{"formula": "KI (low-temperature limit, calorimetric)", "source": "experimental", "Debye temperature [K]": 131}